SrF2 (Fm-3m, fluorite type) | experimental | unit cell a = 5.8 Å
BaCo2(SeO3)3(H2O)3 (P63) | experimental | unit cell a = 18.043 Å, c = 7.612 Å
CsEu(NH2)3 (distorted perovskite) | experimental | unit cell a = 7.201 Å, b = 12.51 Å, c = 6.981 Å
SbNSr3 (Pm-3m, cubic antiperovskite) | experimental | unit cell a = 5.173 Å
NaAlSi0.126Ge0.874 (P4/nmm, anti-PbFCl type) | experimental | unit cell a = 4.148 Å, c = 7.43 Å
Zr2Al (C7) | experimental | unit cell a = 4.882 Å, c = 5.918 Å
Cu3HgPbBiSe5 (petrovicite) | experimental | unit cell a = 16.176 Å, b = 14.684 Å, c = 4.331 Å
GdFe10.5Mo1.5 (I4/mmm, ThMn12 type) | experimental | unit cell a = 8.557 Å, c = 4.791 Å
Co3O4 (cubic) | experimental | unit cell a = 8.084 Å
Gd2Fe23B3 (I-43d, 298 K) | experimental | unit cell a = 14.12 Å
RuAsS (arsenopyrite type, 298 K) | experimental | unit cell a = 5.934 Å
K0.25V2O5 | experimental | unit cell a = 10.12 Å, b = 3.62 Å, c = 15.65 Å